Values from experiment

Researchers measured FeCr2O4 (Fd-3m, chromite, spinel) and found that its unit cell is a = 8.35 Å. Researchers measured K2NaFeF6 (Fm-3m, elpasolite) and found that its unit cell is a = 8.323 Å. When Bi2O3 (P-421c, β) is measured, the unit cell is a = 7.741 Å, c = 5.634 Å. When Sr1.95Mg0.05SiO4 (α'-Sr2SiO4) is measured, the unit cell is a = 7.066 Å, b = 5.666 Å, c = 9.733 Å. Researchers measured Lu (cph) and found that its unit cell is a = 3.5 Å. Researchers measured SiSn2S4 (monoclinic) and found that its unit cell is a = 8.183 Å, b = 8.285 Å, c = 11.174 Å. When Hf0.969Zr0.031 (high-temperature phase, not the room-temperature hexagonal form, 2273 K) is measured, the unit cell is a = 3.609 Å. Researchers measured HgBa2Ca2Cu3O8 (1223) and found that its unit cell is a = 3.856 Å, c = 15.856 Å.